Laboratory data

| compound | effective paramagnetic moment [μB], lab-measured |
|---|---|
| LiMnF4 (from Curie-Weiss law, for Mn) | 4.7 |
| NiF2 (P42/mnm, rutile, for Ni, 298 K) | 2.85 |
| CsMoF6 (for Mo, 300 K) | 1.66 |
| DyBa2Cu3O7 (orthorhombic 1-2-3, for Dy) | 10.7 |
| YbNi2B2C (powder, Curie-Weiss fit above 150 K, for Yb) | 4.72 |
| Rb2RuCl6 (for Ru, 296 K) | 3.01 |
| KCr(SO4)2(H2O)12 (for Cr, 1.3 to 317 K) | 3.85 |
| Nb50Ni40Fe10 (amorphous, at 10.4 kOe, not corrected for magnetic clusters, for Fe) | 1.65 |
| CaLaBaCu2.88Fe0.12O7 (Curie-Weiss fit 80-300 K, whole moment assigned to Fe, for Fe) | 4.885 |
| SmCo2B2 (for Sm) | 1.76 |
| KCoCo(CN)6(H2O)2 (from susceptibility at one temperature, for Co, 293 K) | 5.3 |
| VO2 (above the metal-insulator transition, for V) | 2.33 |